[experimental] Y3Fe3.75Sc0.25Ga1O12 (film, garnet, epitaxial on (111) GGG, nominal composition): saturation magnetisation = 0.04 T
[experimental] Co2MnAl (bulk): saturation magnetisation = 0.988 T
[experimental] Ni0.5Zn0.5Fe2O4 (ceramic, fine-grained, 0.11 micron, density about 5.3 g/cm3): saturation magnetisation = 0.498 T
[experimental] Eu3Fe5O12 (garnet): saturation magnetisation = 0.116 T
[experimental] Co0.8Cr0.2 (P63/mmc, film, hcp, 220 nm film on glass, 298 K): saturation magnetisation = 0.214 T
[experimental] Mg0.4Cr0.4Fe0.8O2.2 (nominal composition 40MgO-20Cr2O3-40Fe2O3 mol%): saturation magnetisation = 0.0779 T
[experimental] Fe (spontaneous magnetisation, 0 K): saturation magnetisation = 2.2 T
[experimental] DyFeO3 (orthoferrite, weak net moment): saturation magnetisation = 0.0128 T
[experimental] FePt (tetragonal): saturation magnetisation = 1.45 T
[experimental] TmFeO3 (weak ferromagnetism of canted antiferromagnet): saturation magnetisation = 0.013999 T
[experimental] Fe0.736Si0.164Al0.100 (Sendust, 9.5 wt% Si, 5.6 wt% Al, typical value): saturation magnetisation = 1 T
[experimental] Gd0.36Co0.64 (amorphous, film, evaporated film, 298 K): saturation magnetisation = 0.458 T